- FeSO4(H2O) (at 589 nm, greatest principal value): refractive index (experimental) 1.7
- C (Fd-3m, at 546.1 nm, diamond, natural): refractive index (experimental) 2.4
- K2Fe(SO4)2(H2O)6 (at 589 nm, monoclinic, least principal value): refractive index (experimental) 1.5
- LiInS2 (at 600 nm, as-grown, greatest principal value): refractive index (experimental) 2.3
- Na6Mg(SO4)4 (P21/c, at 589 nm, vanthoffite, greatest principal value): refractive index (experimental) 1.5
- K (at 2500 nm, bulk, measured behind KBr): refractive index (experimental) 0.35
- K2ZrSi6O15 (at 589 nm, dalyite, middle principal value): refractive index (experimental) 1.6
- Hg(ClO4)2(H2O)6 (at 589 nm, middle principal value): refractive index (experimental) 1.5
- SrZnF4 (at 589 nm, mean index of uniaxial crystal): refractive index (experimental) 1.5
- NaKMn(Si2O5)2 (at 589 nm, least principal value): refractive index (experimental) 1.5
- NaF (at 589 nm, villiaumite, cubic, approximate value): refractive index (experimental) 1.3
- Ca3Fe2(SiO4)3 (at 589 nm, andradite, natural gem mineral): refractive index (experimental) 1.9
- SiO2 (average index): refractive index (experimental) 1.6
- LiNbO3 (at 1000 nm, along c): refractive index (experimental) 2.2
- Li3PO4 (Pmn21, at 589 nm, lithiophosphate, least principal value): refractive index (experimental) 1.6
- SiO2 (amorphous, film, sol-gel film photoirradiated at 12 mW/cm2 and 100 C, not fully dense): refractive index (experimental) 1.4
- Be2BO3(OH) (at 589 nm, hambergite, least principal value): refractive index (experimental) 1.6
- NaCa3(UO2)(CO3)3(SO4)F(H2O)10 (at 589 nm, middle principal value): refractive index (experimental) 1.5
- KAlSiO4 (P6322, at 589 nm, kaliophilite, in the basal plane): refractive index (experimental) 1.5
- Mg2(B6O7(OH)6)2(H2O)9 (P21/c, at 589 nm, admontite, greatest principal value): refractive index (experimental) 1.5
- ZrSiO4 (at 589 nm, zircon, high type, in the basal plane): refractive index (experimental) 1.9
- ThO2 (film, at 550 nm, substrate at 523 K): refractive index (experimental) 1.9
- GaN (F-43m, zinc blende, infrared): refractive index (experimental) 2.3
- LiIO3 (at 589 nm, hexagonal, in the basal plane, 298 K): refractive index (experimental) 1.9